Experimental results

Q: What linear thermal expansion coefficient has been measured for Mn (I-43m, α, A12, 253 to 273 K)?
A: 21.63 10⁻⁶/K.